The valence and conduction bands of CuInGeSe₄ are separated by around 1.26 eV. For UPt₂Ge₂, the forbidden gap is zero.